Experimental results

Task: give the experimental result for Er2Fe3Si5 (P4/mnc, Sc2Fe3Si5 type).
Answer: Curie-Weiss temperature -8 K

Task: give the experimental result for Gd0.5Er0.5Cr0.7Mn0.3O3 (high-temperature paramagnetic region, 100 Oe).
Answer: Curie-Weiss temperature -24.39 K

Task: give the experimental result for FeCr2S4 (fit above 300 K).
Answer: Curie-Weiss temperature -240 K

Task: give the experimental result for CuRhMnO4 (spinel).
Answer: Curie-Weiss temperature 45 K

Task: give the experimental result for Co3O4 (Fd-3m, spinel).
Answer: Curie-Weiss temperature -53 K

Q: What Curie-Weiss temperature has been measured for FeS (hexagonal layer)?
A: -857 K.

Q: What Curie-Weiss temperature has been measured for BaFe4As12 (Im-3, filled skutterudite, Curie-Weiss fit above 150 K)?
A: -57 K.

Q: What Curie-Weiss temperature has been measured for GdNiC2 (approximate, along c)?
A: -25 K.

Q: What Curie-Weiss temperature has been measured for Co2ZrAl (Fm-3m, L2_1)?
A: 190 K.

Task: give the experimental result for Fe0.00137Cu0.99863 (Curie-Weiss fit at high temperature).
Answer: Curie-Weiss temperature -4.6 K

Task: give the experimental result for EuEr2S4 (I-43d, Th3P4 type).
Answer: Curie-Weiss temperature 2 K

Task: give the experimental result for TbH2.97 (polycrystal).
Answer: Curie-Weiss temperature -7 K